Reported measurements

composition & method & electronic permittivity \\
\hline
Si & experiment & 12 \\
GaAs (table mostly at 300 K) & experiment & 11 \\
CaF2 (Fm-3m, fluorite, 200 K) & experiment & 2 \\
CuCl & experiment & 3.7 \\
AlAs (F-43m, zincblende) & experiment & 8.5 \\
MgAl2O4 (square of refractive index) & experiment & 3 \\
SnTe (8e+20 carriers per cm³, p-type, 300 K) & experiment & 39 \\
GaN (α, in the basal plane) & experiment & 5.3 \\
CdTe (F-43m, zincblende, 300 K) & experiment & 7.1 \\
GeTe (crystalline, degenerate p-type) & experiment & 37 \\
NaI (Fm-3m, rock-salt) & experiment & 3 \\
RbI (298 K) & experiment & 2.6 \\
Na0.95Ca0.05Al1.05Si2.95O8 (albite, at optical frequencies, natural mineral) & experiment & 2.4 \\
InN (F-43m, film, 2.1e+19 carriers per cm³, zincblende, n-type, degenerate, 298 K) & experiment & 7 \\
LiCl (square of refractive index) & experiment & 2.8 \\
InAs (F-43m, zincblende, 4 K) & experiment & 12 \\
CdGeP2 (I-42d, chalcopyrite, in the basal plane) & experiment & 10 \\
TeI (α) & experiment & 12 \\
C (Fd-3m, diamond, square of refractive index) & experiment & 5.7 \\